formula, source, electron mass [m_e]
CdTe (at Γ), lab-measured, 0.096
"Ge (band curvature mass, longitudinal, 298 K)", lab-measured, 1.588
"PbTe (Fm-3m, rock salt, density-of-states, L point, approximate)", lab-measured, 0.26
InAs, lab-measured, 0.025
"SiC (3C, density-of-states)", lab-measured, 0.72
PbS, lab-measured, 0.1
"GaN (P63mc, wurtzite)", lab-measured, 0.22
GaAs (conduction band minimum at k=0), lab-measured, 0.068
InN (in the basal plane), lab-measured, 0.07
"GaP (F-43m, zincblende, X valley, longitudinal)", lab-measured, 2
InSb (298 K), lab-measured, 0.013
"Ge (density-of-states, all valleys, 300 K)", lab-measured, 0.56
"InP (film, band-edge, conduction band minimum at zone centre)", lab-measured, 0.0817
"Ga2O3 (β, 2DEG at modulation-doped (AlGa)2O3/Ga2O3 interface, transport in (010) plane, 3.5-7 K)", lab-measured, 0.313
"HgTe (2e+15 carriers per cm³, bulk)", lab-measured, 0.029
PtSb2, lab-measured, 1.6
SnO2 (density-of-states), lab-measured, 0.275
"InAs (film, 8.5e+18 carriers per cm³, heavily doped, vapor deposited, 300 K)", lab-measured, 0.066
"HgTe (5.1e+17 carriers per cm³, at Fermi level, degenerate n-type, 300 K)", lab-measured, 0.029
"GeBi4Te7 (P-3m1, conductivity mass, strongly degenerate n-type)", lab-measured, 0.27
"SiC (P63mc, 4H, along M-L, along c)", lab-measured, 0.33
"Ge (Fd-3m, diamond, transverse)", lab-measured, 0.0815
"GaAs (n-type, carriers 4.9e17 to 1.12e18 cm-3)", lab-measured, 0.078
"GaAs (5e+15 carriers per cm³, 110 to 310 K)", lab-measured, 0.07
"HgTe (2.8e+18 carriers per cm³, low temperature, 1.1-4.2 K)", lab-measured, 0.052
"Ge (n-type, transverse)", lab-measured, 0.0819
"SnO2 (P42/mnm, rutile)", lab-measured, 0.28
"AgCl (Fm-3m, rocksalt, polaron mass)", lab-measured, 0.43
"GaAs (density-of-states, 300 K)", lab-measured, 0.07
"Ga2O3 (C2/m, β, isotropic average, n-type)", lab-measured, 0.28
"AlAs (film, X-point minimum, n-type, longitudinal)", lab-measured, 0.88
Ge (average weighted mass), lab-measured, 0.55